According to lab measurements, ZrW2O8 (cubic, to orthorhombic P212121) has a transition pressure of 0.21 GPa.

According to lab measurements, ZnTe (F-43m, zincblende, to cinnabar) has a transition pressure of 9.5 GPa.

In the laboratory, P (simple hexagonal, to bcc) shows a transition pressure of 262 GPa.

In the laboratory, Zr (P63/mmc, α, hcp (Mg type), to ω-Zr, AlB2 type hP3, 298 K) shows a transition pressure of 2.2 GPa.

In the laboratory, ZnSe (to high-pressure phase, 298 K) shows a transition pressure of 13.7 GPa.

In the laboratory, HgBr2 (II, to III, 323 K) shows a transition pressure of 2.2555 GPa.

According to lab measurements, KBr (polymorphic transition, 298 K) has a transition pressure of 1.8 GPa.

According to lab measurements, CdSe (P63mc, wurtzite, to rock salt, bulk, approximate) has a transition pressure of 3 GPa.

In the laboratory, Fe7S8 (pyrrhotite, approximate, static pressure, to high-pressure phase of unclear nature, possibly not structural) shows a transition pressure of 6.8 GPa.

In the laboratory, NaCl (fcc, to bcc phase, 298 K) shows a transition pressure of 26.8 GPa.

In the laboratory, TiO2 (P42/mnm, rutile, to high-pressure phase, under shock loading, single shot, along [110]) shows a transition pressure of 16.9 GPa.

According to lab measurements, Fe2O3 (R-3c, haematite, to non-corundum high-pressure phase) has a transition pressure of 55 GPa.

According to lab measurements, FeI2 (insulator to metal, no structural change) has a transition pressure of 23 GPa.

In the laboratory, Cd0.9Mn0.1Te (F-43m, zincblende, to rock-salt (B1) structure) shows a transition pressure of 3.5 GPa.

According to lab measurements, ZrSiSe (P4/nmm, tetragonal P4/nmm, isostructural transition, c/a anomaly without volume discontinuity, 298 K) has a transition pressure of 5.5 GPa.

In the laboratory, MgSO4(H2O)7 (P212121, epsomite, to unidentified high-pressure phase, non-hydrostatic compression, approximate, 298 K) shows a transition pressure of 4.6 GPa.

In the laboratory, Cs (II, to phase III) shows a transition pressure of 4.2 GPa.

In the laboratory, KBH4 (tetragonal, to orthorhombic) shows a transition pressure of 7 GPa.

In the laboratory, Ga (to Ga-IV, 300 K) shows a transition pressure of 120 GPa.

According to lab measurements, Ba8Si46 (to amorphous, pressure of completion) has a transition pressure of 40 GPa.

According to lab measurements, CaSe (Fm-3m, NaCl type, to CsCl type (coordination 6 to 8)) has a transition pressure of 38 GPa.

In the laboratory, InN (P63mc, wurtzite, to rock-salt (NaCl), on loading) shows a transition pressure of 12.1 GPa.

In the laboratory, (V0.96Cr0.04)2O3 (paramagnetic semiconductor, to metallic phase, 298 K) shows a transition pressure of 1 GPa.

In the laboratory, Cu2O (Pn-3m, powder, cuprite, to hexagonal structure, approximate) shows a transition pressure of 10 GPa.

According to lab measurements, Bi (Bi II (monoclinic), to Bi III (tetragonal), 298 K) has a transition pressure of 2.69 GPa.

According to lab measurements, YVO4 (scheelite, to M-fergusonite structure, second order, approximate onset) has a transition pressure of 23 GPa.

In the laboratory, Ag3Co(CN)6 (P-31m, trigonal, to monoclinic phase, 298 K) shows a transition pressure of 0.19 GPa.

In the laboratory, Am (Am(III), to Am(IV), structure undetermined in this study, 298 K) shows a transition pressure of 15 GPa.

In the laboratory, Te (to bco structure) shows a transition pressure of 6 GPa.

According to lab measurements, Nd (Fm-3m, cF4-Cu type, to hR8-Pr type, 298 K) has a transition pressure of 17 GPa.

According to lab measurements, LaFeO3 (Imma, perovskite, Ibmm, to low-spin Fe3+ phase, first-order) has a transition pressure of 38 GPa.

In the laboratory, Tm (hR3 (Sm type), to hP4 (La type), 298 K) shows a transition pressure of 30 GPa.